Laboratory data

Measurements on Mg (P63/mmc, hcp) yield a cohesive energy of 1.51 eV per atom. By experiment, one obtains for Mg a cohesive energy of 1.53 eV per atom. By experiment, one obtains for CaH2 a cohesive energy of 2.75 eV per atom. By experiment, one obtains for Rb a cohesive energy of 0.89 eV per atom. By experiment, one obtains for Ga a cohesive energy of 2.78 eV per atom. Measurements on Mo (bcc) yield a cohesive energy of 6.81 eV per atom. Measurements on Mg (sublimation energy at room temperature, 298 K) yield a cohesive energy of 1.57 eV per atom. By experiment, one obtains for Se a cohesive energy of 2.25 eV per atom.